{"formula": "Gd5Fe2B6 (R-3m, 298 K)", "source": "measured", "unit cell": "a = 5.424 Å, c = 23.44 Å"}
{"formula": "MgAl2O4 (Fd-3m, spinel, sample treated at 2100 C)", "source": "measured", "unit cell": "a = 8.084 Å"}
{"formula": "Sc2Cl2C (P-3m1, Ta2S2C type)", "source": "measured", "unit cell": "a = 3.4 Å, c = 8.858 Å"}
{"formula": "Be2SiO4 (phenakite)", "source": "measured", "unit cell": "a = 12.45 Å, c = 8.23 Å"}